CoGa1.8Fe0.2O4 (Fd-3m, spinel, A site, mean, zero applied field, low temperature, for Fe) was studied experimentally, and its hyperfine field equals 46.2 T.
FeF2 (P42/mnm, rutile, for Fe, 45 K) was studied experimentally, and its hyperfine field equals 31.3 T.
As measured, Gd (including Lorentz field correction, for Gd) is found to have a hyperfine field of 37.1 T.
EuFe1.8Ni0.2As2 (for Eu, 4.2 K) was studied experimentally, and its hyperfine field equals 28 T.
As measured, NpC (for Np, 4.2 K) is found to have a hyperfine field of 479 T.
As measured, Eu8Ga16Ge30 (Eu in small cages, from spectral fit, for Eu) is found to have a hyperfine field of 20 T.
Fe0.94Si0.06 (Fe with 1 Si nearest neighbour, mechanically polished surface, for Fe, 298 K) was studied experimentally, and its hyperfine field equals 30.7 T.
Fe3O4 (magnetite, sextet with isomer shift 0.47 mm/s, for Fe, 77 K) was studied experimentally, and its hyperfine field equals 52.2 T.
As measured, Cu0.9Zn0.1Fe2O4 (powder, tetragonal spinel, B site, for Fe, 298 K) is found to have a hyperfine field of 49.86 T.
As measured, Fe (dilute impurity in iron host, for Zr) is found to have a hyperfine field of 27.4 T.
As measured, SrFe10SnZnO19 (powder, hexagonal ferrite, 4f1 tetrahedral site, for Fe, 293 K) is found to have a hyperfine field of 46.09 T.
Fe2O3 (α (hematite), minor phase in olivine heated 1 h at 1200 °C, for Fe, 298 K) was studied experimentally, and its hyperfine field equals 51.9 T.
As measured, Fe2O3 (hematite, in natural iron ore, for Fe, 298 K) is found to have a hyperfine field of 51.5 T.
Fe2O3 (R-3c, powder, hematite, natural sample, for Fe, 298 K) was studied experimentally, and its hyperfine field equals 51.6 T.
Pt0.1Fe0.9 (at Pt nucleus, magnitude only, for Pt) was studied experimentally, and its hyperfine field equals 108 T.
Fe0.72Al0.18Si0.1 (powder, bcc disordered, mean of distribution, mechanically alloyed 24 h, nanocrystalline, for Fe) was studied experimentally, and its hyperfine field equals 26.5 T.
Dy3Fe27.4Cr1.6 (average over Fe sites, for Fe, 4.2 K) was studied experimentally, and its hyperfine field equals 27.7 T.
As measured, Fe0.5VS2 (for Fe) is found to have a hyperfine field of 12 T.